Reported measurements

- HfO2 (Fm-3m, fluorite): unit cell (measured) a = 5.115 Å
- PbTiS3 (monoclinic): unit cell (measured) c = 23.74 Å
- NbO2F (cubic): unit cell (measured) a = 3.902 Å
- ZrC0.55 (Fm-3m, NaCl type): unit cell (measured) a = 4.691 Å
- NaMn2(Si3BO9)(OH)2(H2O)2 (nolzeite, along b): unit cell (measured) b = 7.632 Å
- TiTe (NiAs type, simple NiAs-type cell): unit cell (measured) c = 6.402 Å
- Tl8.75Sn1.25Te6 (powder, tetragonal, 298 K): unit cell (measured) a = 8.845 Å, c = 13.075 Å
- Li8Pb3 (monoclinic): unit cell (measured) a = 8.24 Å, b = 4.757 Å, c = 11.03 Å
- GdPdIn (P-62m, Fe2P type): unit cell (measured) a = 7.649 Å, c = 3.886 Å
- AmTe (Fm-3m, NaCl type): unit cell (measured) a = 6.171 Å
- Fe0.75Al0.05Si0.2 (Fm-3m, D03): unit cell (measured) a = 5.665 Å
- Al4Cu9 (cubic P): unit cell (measured) a = 8.704 Å
- DyPt2Al3 (powder, YPt2Al3 type): unit cell (measured) a = 10.813 Å, b = 18.727 Å, c = 4.139 Å
- Fe2RhS4 (Fd-3m, spinel): unit cell (measured) a = 9.87 Å
- NaTiS2: unit cell (measured) c = 20.58 Å
- Au0.47Mn0.53 (cubic, 47 at.% Au, 442 K): unit cell (measured) a = 3.207 Å